Reported measurements

compound & method & bulk modulus [GPa] \\
\hline
CsI (polycrystal, cubic, polycrystal average from single-crystal data, 293 K) & experiment & 13 \\
RbBr (from single-crystal elastic constants, 300 K) & experiment & 14 \\